Ni3Si is a metallic conductor, and has no bandgap.

Cu2BaSiSe4 is a semiconductor. Its bandgap is 2.62 eV.